Laboratory data

When AgInS2 (orthorhombic, high-temperature polymorph) is measured, the unit cell is a = 6.954 Å, b = 8.264 Å, c = 6.683 Å.
Researchers measured Ni2Si (orthorhombic) and found that its unit cell is a = 4.99 Å, b = 3.72 Å, c = 7.06 Å.
Researchers measured Mn11Si19 (tP120 chimney-ladder) and found that its unit cell is a = 5.518 Å, c = 48.136 Å.
When Mg3Al4Si3BeO16 (surinamite-1M) is measured, the unit cell is a = 9.631 Å, b = 11.384 Å, c = 9.916 Å.
Researchers measured LuMnO3 (P63cm, hexagonal YMnO3 type) and found that its unit cell is a = 6.046 Å, c = 11.394 Å.
When LiBaH3 (perovskite type) is measured, the unit cell is a = 4.023 Å.
Researchers measured YI3 (R-3, trigonal) and found that its unit cell is a = 7.503 Å, c = 20.81 Å.
When Fe5Si3 (P63/mcm, powder, hexagonal P6_3/mcm, 298 K) is measured, the unit cell is a = 6.752 Å, c = 4.74 Å.